Measured properties

Task: give the experimental result for Tl2SeO4 (Pnma, orthorhombic).
Answer: density 7.043 g/cm³